formula, source, activation energy of diffusion [eV]
"NaCl (CdCl2-doped, D proportional to Cd fraction, for Cd, 623 to 773 K)", measured, 0.64